What is the energy gap of beryllium selenide? It is 4.2 eV. The valence and conduction bands of Ba4SiSb2Se11 are separated by 1.43 eV.